Reported measurements

compound, source, density [g/cm³]
"Cr2O3 (R-3c, eskolaite, X-ray density from cell volume)", experimental, 5.224
"Al2SiO5 (P-1, kyanite, specific gravity of mineral)", experimental, 3.6
"Fe (whisker, given as specific gravity, 298 K)", experimental, 7.8
WSi2 (tetragonal), experimental, 9.857
Pb13As18S40 (rathite), experimental, 5.37
CsHSO4, experimental, 3.35
ScI3 (R-3), experimental, 4.65
"Er (hexagonal, 293 K)", experimental, 9.04
K16Al29Si25P10O128(H2O)55 (zeolite P-W), experimental, 2.22
"Co3(AsO4)2(H2O)8 (erythrite, printed as specific gravity)", experimental, 3.12
Be(NO3)2(H2O)3, experimental, 1.577
Ca5(PO4)3F (apatite), experimental, 3.15
"Ca2Mg5Si8O22F2 (C2/m, fluor-tremolite, 293 K)", experimental, 3.018
"CoSO4(H2O)6 (monoclinic, relative to water at 15 C, 288 K)", experimental, 2.019
"FeOF (P42/mnm, rutile, X-ray density)", experimental, 4.58
Fe80P13C7 (amorphous), experimental, 6.97
"MgP4 (P21/c, powder, CdP4 type, directly measured density)", experimental, 2.56
"K2CrO4(Cr(OH)CrO4)2 (amorphous, 287 K)", experimental, 2.28
CrN (film), experimental, 6.1
"ZrSiO4 (I41/amd, zircon, high-type zircon)", experimental, 4.65
"Pb5(PO4)2(CrO4)2(H2O) (P21/m, embreyite, measured specific gravity)", experimental, 6.45
Cu2CdSnS4 (tetragonal), experimental, 4.75
"Ru (hexagonal, 291 K)", experimental, 12.43
"BN (F-43m, zincblende)", experimental, 3.4
Ca3N2, experimental, 2.56
Mo (given as specific gravity), experimental, 10.19
"Na2SO4 (Fddd, thenardite)", experimental, 2.666
NiSO4(H2O)7 (morenosite), experimental, 1.948
"Al5SiO9.5 (Pbam, mullite, 298 K)", experimental, 3.1
"CaMg(B3O3(OH)5)2(H2O)6 (C2/c, inderborite, X-ray density)", experimental, 1.919
Tl2Cu(SeO4)2(H2O)6 (monoclinic), experimental, 3.94
"Ca(VO3)2(H2O)4 (P-1, rossite, measured specific gravity)", experimental, 2.45